Measured properties

In the laboratory, Fe3Al2Si3O12 (almandine (garnet)) shows a Grüneisen parameter of 0.9.
According to lab measurements, Pd (Fm-3m, fcc) has a Grüneisen parameter of 2.47.
According to lab measurements, CaF2 (high-temperature value) has a Grüneisen parameter of 1.89.
According to lab measurements, Na (from thermal expansion, compressibility and heat capacity) has a Grüneisen parameter of 1.25.
According to lab measurements, Au has a Grüneisen parameter of 2.8.
In the laboratory, YBa2Cu3O7 (oxygen content 7-y, 300 K) shows a Grüneisen parameter of 3.
In the laboratory, NaClO3 shows a Grüneisen parameter of 1.85.
According to lab measurements, Si (heat capacity taken from Debye model, 298 K) has a Grüneisen parameter of 0.44.
In the laboratory, CaMg(CO3)2 (dolomite, 298 K) shows a Grüneisen parameter of 1.06.
According to lab measurements, KBr (polycrystal, low-temperature limit) has a Grüneisen parameter of 0.3.
According to lab measurements, Al2O3 has a Grüneisen parameter of 1.33.
According to lab measurements, Cu (from expansion, compressibility and specific heat) has a Grüneisen parameter of 1.9.